Experimental results

formula, source, unit cell
"Yb2Co17 (P63/mmc, Th2Ni17 type)", measured, "a = 8.31 Å, c = 8.1 Å"
RbCl, measured, a = 6.54 Å